Reported measurements

By experiment, one obtains for Cs a heat capacity of 32.17 J/(mol K).

By experiment, one obtains for Ag (fcc) a heat capacity of 25.24 J/(mol K).

By experiment, one obtains for Mn (273 to 373 K) a heat capacity of 27.9 J/(mol K).

Measurements on Sm (rhombohedral, 298.15 K) yield a heat capacity of 28.28 J/(mol K).

Measurements on Mg2Si (290 to 373 K) yield a heat capacity of 70.29 J/(mol K).

Measurements on S (293 K) yield a heat capacity of 23.76 J/(mol K).

Measurements on InSe (298.15 K) yield a heat capacity of 50.3 J/(mol K).

By experiment, one obtains for CaHPO4(H2O)2 (brushite, 298 K) a heat capacity of 197.07 J/(mol K).